For TaAl, the band gap is zero. Dialuminum tritelluride (Al2Te3) has a band gap of 2.5 eV. Y2AlGe3 is a metal, with no band gap. For YbAlB4, the band gap is zero.